Laboratory data

When Pb (for Na, 522 to 586 K) is measured, the activation energy of diffusion is 28.3 kcal/mol.

Researchers measured Al (interdiffusion, 0.5 at.% Ag, for Ag, 773 to 868 K) and found that its activation energy of diffusion is 28.8 kcal/mol.

Researchers measured Ti (polycrystal, β, first of two Arrhenius terms, for V, 1173 to 1818 K) and found that its activation energy of diffusion is 32.2 kcal/mol.

When Si (self-diffusion, for Si) is measured, the activation energy of diffusion is 118 kcal/mol.

Researchers measured Au0.94Ag0.06 (110Ag tracer, for Ag, 933 to 1234 K) and found that its activation energy of diffusion is 40.26 kcal/mol.

Researchers measured Fe (polycrystal, bcc, for Co, 1073 to 1172 K) and found that its activation energy of diffusion is 55.9 kcal/mol.

Researchers measured Fe0.1Ni0.9 (γ, chemical interdiffusion, for Ni, 1273 to 1563 K) and found that its activation energy of diffusion is 74.8 kcal/mol.

When Ag2S (α (cubic, high-temperature), for Ag) is measured, the activation energy of diffusion is 3.45 kcal/mol.

When CaTiO3 (perovskite, anhydrous, gas exchange, for O) is measured, the activation energy of diffusion is 74.8 kcal/mol.

When Nb (polycrystal, for C, 1203 to 2073 K) is measured, the activation energy of diffusion is 37.9 kcal/mol.

When Ta (for Y, 1473 to 1773 K) is measured, the activation energy of diffusion is 72.2 kcal/mol.

When Na2Si2O5 (amorphous, glass, self-diffusion, for Na, 573 to 723 K) is measured, the activation energy of diffusion is 18.9 kcal/mol.

When Ag0.9947Sb0.0053 (for Ag, 823 to 1173 K) is measured, the activation energy of diffusion is 43.5 kcal/mol.

When Au0.525Cd0.475 (for Cd, 623 to 873 K) is measured, the activation energy of diffusion is 31 kcal/mol.

When UO2 (for O) is measured, the activation energy of diffusion is 36 kcal/mol.

When KAlSi3O8 (sanidine, for Ar) is measured, the activation energy of diffusion is 48 kcal/mol.

Researchers measured TiN (Fm-3m, polycrystal, rock-salt, chemical diffusion, for N, 1573 to 1873 K) and found that its activation energy of diffusion is 72.8 kcal/mol.

When Ni0.8Au0.2 (for Ni, 1213 to 1272 K) is measured, the activation energy of diffusion is 49.2 kcal/mol.

When Ti (β, chemical diffusion, 0 at.% Mo, for Mo, 1483 to 1873 K) is measured, the activation energy of diffusion is 47 kcal/mol.

Researchers measured Fe0.8Pd0.2 (chemical interdiffusion, for Fe, 1373 to 1523 K) and found that its activation energy of diffusion is 64.7 kcal/mol.

When Ag0.9344Cu0.0656 (polycrystal, for Ag, 973 to 1163 K) is measured, the activation energy of diffusion is 43.5 kcal/mol.

When CaAl2Si2O8 (anorthite, An 96 composition, for O, 673 to 1073 K) is measured, the activation energy of diffusion is 27 kcal/mol.

When Zn0.986Ag0.014 (for Zn, along c, 593 to 688 K) is measured, the activation energy of diffusion is 22.07 kcal/mol.

Researchers measured Fe0.15Ti0.85 (polycrystal, for Nb, 1123 to 1373 K) and found that its activation energy of diffusion is 56 kcal/mol.